{"formula": "Al2SiO5 (sillimanite, 298 K)", "source": "measured", "thermal conductivity [W/(m K)]": 9.1}
{"formula": "Al2O3 (R-3c, corundum, ruby, about 0.05 wt% Cr-doped, 300 K)", "source": "measured", "thermal conductivity [W/(m K)]": 42}